YbNiAl2 (MgCuAl2 type) | experimental | unit cell a = 4.07 Å, b = 10.03 Å, c = 6.97 Å
SrRuO3 (perovskite, pseudo-cubic cell) | experimental | unit cell a = 3.93 Å
Rb2SiAs2 (K2SiP2 type) | experimental | unit cell a = 7.27 Å, b = 13.77 Å, c = 6.39 Å
Ba(ClO4)2(H2O)3 | experimental | unit cell a = 7.29 Å, c = 9.66 Å